Values from experiment

AlAs (F-43m, zincblende, 298 K) was studied experimentally, and its hole mobility equals 80 cm²/(V s).